Experimental results

Co3(AsO4)2(H2O)8 (erythrite, specific gravity of mineral) by measurement -> density 3.06 g/cm³
SiO2 (high quartz (β-quartz), 873 K) by measurement -> density 2.53 g/cm³
S (293 K) by measurement -> density 2.06 g/cm³
Au2Bi (Fd-3m, maldonite, Cu2Mg type, X-ray density, 298 K) by measurement -> density 15.891 g/cm³
RhNiAs (P4/nmm, zaccariniite, Cu2Sb type, calculated from X-ray cell) by measurement -> density 10.19 g/cm³
ZnAl2S4 (P63mc, wurtzite) by measurement -> density 2.65 g/cm³
Ag8SiS6 (cubic) by measurement -> density 5.99 g/cm³
H2O (ice, specific gravity at melting point) by measurement -> density 0.917 g/cm³
Cu3SbSe4 (I-42m, stannite type, 298 K) by measurement -> density 5.77 g/cm³
Be2(OH)(BO3) (hambergite, printed as specific gravity) by measurement -> density 2.36 g/cm³
AlN by measurement -> density 3.257 g/cm³
Ca (298 K) by measurement -> density 1.53 g/cm³